Laboratory data

Q: What density has been measured for Mg3B7O13Cl (boracite)?
A: 3 g/cm³.

Q: What density has been measured for TiO2 (tetragonal, theoretical density)?
A: 4.2 g/cm³.

Q: What density has been measured for K2Cu(SO4)2(H2O)6 (cyanochroite, specific gravity)?
A: 2.2 g/cm³.

Q: What density has been measured for (NH4)2B4O7(H2O)4 (monoclinic)?
A: 1.6 g/cm³.

Q: What density has been measured for K2Mg2(SO4)3 (langbeinite)?
A: 2.8 g/cm³.

Q: What density has been measured for CuCl (F-43m, γ, zincblende)?
A: 4.1 g/cm³.

Task: give the experimental result for WSi2 (tetragonal, theoretical density).
Answer: density 9.9 g/cm³

Q: What density has been measured for ErSi2?
A: 7.3 g/cm³.

Task: give the experimental result for W2C.
Answer: density 17 g/cm³

Q: What density has been measured for Ca2Fe5Si8O22(OH)2 (iron tremolite, monoclinic)?
A: 3.4 g/cm³.

Q: What density has been measured for Cu2MnSiS4 (orthorhombic)?
A: 3.8 g/cm³.

Task: give the experimental result for Tc2Al.
Answer: density 8.9 g/cm³

Q: What density has been measured for Si3N4 (P31c, α)?
A: 3.2 g/cm³.

Q: What density has been measured for CuYPbS3 (orthorhombic, calculated from X-ray cell)?
A: 5.8 g/cm³.

Task: give the experimental result for KAl7(NO3)4Cl2(OH)16(H2O)8 (sveite, calculated from cell).
Answer: density 2.2 g/cm³

Task: give the experimental result for Mg2(CO3)(OH)2(H2O)3 (artinite, from specific gravity).
Answer: density 2 g/cm³

Q: What density has been measured for K2ZrSi3O9 (P63/m, wadeite)?
A: 3.1 g/cm³.

Q: What density has been measured for Al2O3 (polycrystal, commercial alumina fibre, representative value)?
A: 3.9 g/cm³.

Task: give the experimental result for CuInSnSe4 (tetragonal, calculated from X-ray cell).
Answer: density 5.6 g/cm³

Q: What density has been measured for Cr (Cr3Si type)?
A: 7.2 g/cm³.

Task: give the experimental result for YB4 (tetragonal, theoretical (X-ray) density).
Answer: density 4.4 g/cm³

Task: give the experimental result for Ca(OH)2 (portlandite, given as specific gravity).
Answer: density 2.2 g/cm³

Task: give the experimental result for PuP (Fm-3m, NaCl type).
Answer: density 9.9 g/cm³

Task: give the experimental result for FeCaAlS(OH)5 (vyalsovite, calculated from X-ray cell).
Answer: density 2 g/cm³

Q: What density has been measured for Ni (whisker)?
A: 8.9 g/cm³.

Q: What density has been measured for SbF3 (288 to 298 K)?
A: 4.4 g/cm³.

Q: What density has been measured for Al2TiO5 (orthorhombic)?
A: 3.7 g/cm³.

Q: What density has been measured for Ga2S3 (α)?
A: 3.6 g/cm³.

Q: What density has been measured for Bi (initial density of shock samples)?
A: 9.8 g/cm³.

Q: What density has been measured for CaSO4(H2O)2 (specific gravity relative to water)?
A: 2.3 g/cm³.

Q: What density has been measured for NH4HCO3 (teschemacherite)?
A: 1.6 g/cm³.

Q: What density has been measured for Bi2S3 (Pnma, bismuthinite, from unit cell)?
A: 6.8 g/cm³.